{"formula": "Ca3GeO5 (triclinic)", "source": "lab-measured", "density [g/cm³]": 3.55}
{"formula": "Fe (coarsely rounded value)", "source": "lab-measured", "density [g/cm³]": 8}
{"formula": "Fe2TiO5 (pseudobrookite, approximate, natural mineral)", "source": "lab-measured", "density [g/cm³]": 4.39}
{"formula": "NH4Cr(SO4)2(H2O)12 (Pa-3)", "source": "lab-measured", "density [g/cm³]": 1.72}